Values from experiment

| formula | formation enthalpy [kcal/mol], experimental |
|---|---|
| NaNO3 | -112.5 |
| CeN (298 K) | -78.2 |
| Sr(OH)2 (298 K) | -228.7 |
| ZnSO4(H2O) (298 K) | -310.6 |
| ScF3 (298 K) | -396 |
| Ca4Al2O7(H2O)19 (298 K) | -2411 |
| TiC (Fm-3m, NaCl type, 298 K) | -43 |
| MgSO4 (291 K) | -304.95 |
| NH4CNO (cyanate, 298 K) | -72.75 |
| Mg2SiO4 (Fd-3m, spinel, 298 K) | -512 |
| NaClO4 (orthorhombic, 298 K) | -92.18 |
| BaO2(H2O) (298 K) | -222.3 |
| H3PO4 | -305.8 |
| ZrC (Fm-3m, NaCl type, 298 K) | -44 |
| Ca(OH)2 (298 K) | -235.33 |
| S (monoclinic, 298 K) | 0.07 |
| Co(NO3)2(H2O)6 (298 K) | -529.7 |
| CoS0.89 (298 K) | -22.6 |
| CrN (298 K) | -29.5 |
| N2H4(H2SO4) (298 K) | -231.6 |
| Na2O (Fm-3m, anti-fluorite, 298 K) | -99.4 |
| Cr0.4Al0.6 | -3.6 |
| PrO2 | -231.5 |
| SrS (298 K) | -110 |
| Ni2P (298 K) | -44.17 |
| FeSe (precipitated, 298 K) | -16.5 |
| BaCl2(H2O) (298 K) | -278.4 |
| Al2Si2O5(OH)4 (dickite, 298 K) | -964.4 |
| CdSiO3 (298 K) | -283.9 |
| Al2Si2O5(OH)4 (kaolinite, 298 K) | -964.7 |
| BaO2 | -151 |
| BaO | -125.86 |